compound, source, refractive index
"Al2SiO5 (andalusite, mean of principal indices)", measured, 1.63
"NaCa3(CO3)2F3(H2O) (at 589 nm, least principal value)", measured, 1.538
Cu (at 1000 nm), measured, 0.33
"Sb2O4 (at 589 nm, cervantite, greatest principal value)", measured, 2.04